Laboratory data

DyTl3 (Pm-3m, AuCu3 type) | measured | magnetic order antiferromagnetic
UPt3 (weak) | measured | magnetic order antiferromagnetic
BaMnO3 (perovskite) | measured | magnetic order antiferromagnetic
ZnCr2O4 (Fd-3m, spinel, bulk) | measured | magnetic order antiferromagnetic
CeCuAl3 (I4mm, BaNiSn3 type) | measured | magnetic order antiferromagnetic
PrO2 (Fm-3m, fluorite) | measured | magnetic order antiferromagnetic
Fe70Ni20Zr10 (amorphous) | measured | magnetic order ferromagnetic
Ni3Mn (atomically ordered alloy) | measured | magnetic order ferromagnetic
PdF2 (weak ferromagnetism from spin canting) | measured | magnetic order antiferromagnetic
TbGa (Cmcm, CrB type) | measured | magnetic order ferromagnetic
Fe7S8 (4C pyrrhotite, monoclinic) | measured | magnetic order ferrimagnetic
CrSe (hexagonal, NiAs-related) | measured | magnetic order antiferromagnetic